Experimental results

| compound | Schottky barrier for electrons [eV], measured |
|---|---|
| InP ((110) face, in situ cleaved, n-type, with Cu) | 0.65 |
| Hg0.3Cd0.7Te ((111) face, I:KI:HBr etched surface, with Au) | 0.893 |
| SiC (P63mc, (0001) face, 6H, n-type epitaxial, 5% HF-treated surface, with Ti, 298 K) | 0.68 |
| Si (n-type, with NiSi) | 0.66 |
| GaAs (film, 1e+16 carriers per cm³, n-type, polycrystalline film, after 20 min anneal at 400 C, interface reacted, with Au) | 0.64 |
| ZnO (nonpolar face, vacuum-cleaved, with Ag) | 0.68 |
| Al2O3 (film, AlOx tunnel barrier, with Al) | 2.9 |
| Si ((111) face, n-type, with Ni) | 0.61 |
| Si (n-type Si, with NiSi2) | 0.66 |
| ZnO (film, 8e+15 carriers per cm³, P-doped, N2 anneal 300 C after metal, ideality factor 4.3, with Pt) | 0.42 |
| GaAs ((100) face, n-type, 11 A Te interlayer, with Ti) | 0.72 |
| GaAs (2e+17 carriers per cm³, n-type, with Ga) | 0.9 |